Values from experiment

Q: What Vickers hardness has been measured for Ti2AlC (ceramic)?
A: 7.9 GPa.

Q: What Vickers hardness has been measured for SiO2 (amorphous, fused silica)?
A: 7.6 GPa.